Measured properties

Experiments find that TiN (ceramic, 90% dense, nitrogen-deficient, 1010.2 K) has a thermal conductivity of 0.26 W/(cm K).
Experiments find that Na0.804WO3 (third run, along [100], 656 K) has a thermal conductivity of 0.21 W/(cm K).
Experiment gives Mg2SiO4 (Pnma, forsterite, lightly Cr4+-doped) a thermal conductivity of 0.08 W/(cm K).
Experiment gives La2Be2O5 (along a) a thermal conductivity of 0.046 W/(cm K).
Experiment gives AlSb (lattice part, 300 K) a thermal conductivity of 0.57 W/(cm K).
Experiments find that Ru (291 K) has a thermal conductivity of 1.1 W/(cm K).
Experiment gives Al6Si2O13 (ceramic, mullite, 1273 K) a thermal conductivity of 0.042 W/(cm K).
Experiment gives W (99.99+% pure, 800 K) a thermal conductivity of 1.3 W/(cm K).
Experiment gives Nb (2500 K) a thermal conductivity of 0.94 W/(cm K).
Experiment gives Pt0.8987Ir0.1013 a thermal conductivity of 0.3 W/(cm K).
Experiments find that Au (low-temperature maximum of pure metal, 10 K) has a thermal conductivity of 28 W/(cm K).
Experiments find that Si3N4 (ceramic, hot-pressed) has a thermal conductivity of 0.3 W/(cm K).
Experiments find that Kr (solid, 4.2 K) has a thermal conductivity of 0.0052 W/(cm K).
Experiments find that Pd (Fm-3m, fcc (A1), 273 K) has a thermal conductivity of 0.69 W/(cm K).
Experiment gives Ge (Fd-3m, diamond, 298 K) a thermal conductivity of 0.65 W/(cm K).
Experiment gives ZrC (Fm-3m, B1, 293 K) a thermal conductivity of 0.2 W/(cm K).
Experiments find that TiNi (B19' (martensite), near-equiatomic alloy, typical value) has a thermal conductivity of 0.086 W/(cm K).
Experiments find that Sb (rhombohedral, 300 K) has a thermal conductivity of 0.24 W/(cm K).
Experiments find that PbTe (273 K) has a thermal conductivity of 0.024 W/(cm K).
Experiment gives KAl3Si3O10(OH)2 (muscovite, along c) a thermal conductivity of 0.008 W/(cm K).
Experiment gives Nd (α, 298 K) a thermal conductivity of 0.17 W/(cm K).
Experiments find that Pt (99.999% pure, 600 K) has a thermal conductivity of 0.72 W/(cm K).
Experiments find that Ti (average from room temperature to melting point, 298 to 1943 K) has a thermal conductivity of 0.22 W/(cm K).
Experiment gives Zr (at least 99.9% pure, 14 K) a thermal conductivity of 1.1 W/(cm K).
Experiments find that SiO2 (amorphous, film, thermally grown on Si) has a thermal conductivity of 0.014 W/(cm K).
Experiments find that Pb (purity at least 99.9%, 70 K) has a thermal conductivity of 0.41 W/(cm K).
Experiments find that Pt (500 K) has a thermal conductivity of 0.72 W/(cm K).
Experiments find that K (Im-3m, bcc) has a thermal conductivity of 1 W/(cm K).
Experiment gives Sc2O3 (cubic, 713 K) a thermal conductivity of 0.042 W/(cm K).
Experiments find that Ge (300 K) has a thermal conductivity of 0.59 W/(cm K).
Experiment gives BP (F-43m, sphalerite, 80 K) a thermal conductivity of 14 W/(cm K).
Experiment gives Cu (high-purity copper, approximate value, 8 K) a thermal conductivity of 302 W/(cm K).